Reported measurements

composition, source, unit cell
CrB (orthorhombic), measured, c = 2.932 Å
Na0.33V2O5 (β), measured, "a = 15.436 Å, b = 3.6 Å, c = 10.093 Å"
"NaClO4 (F-43m, cubic (H0_5), high-temperature phase, stable above 308 C)", measured, a = 7.08 Å
MoSe2 (hexagonal), measured, "a = 3.29 Å, c = 12.8 Å"